Reported measurements

compound & method & refractive index \\
\hline
HgTe (at 589 nm) & experiment & 3.753 \\